Laboratory data

Experiment gives Be (polycrystal, hot isostatically pressed, grade I-400) a Young's modulus of 303 GPa.
Experiments find that Fe0.651Ni0.349 (polycrystal, fcc, annealed) has a Young's modulus of 130 GPa.
Experiments find that Si ((111) face) has a Young's modulus of 170 GPa.
Experiments find that Si3N4 (ceramic) has a Young's modulus of 308 GPa.